SrPdGe3 has no energy gap: it is a metal.

For SrIr2, the energy gap is zero.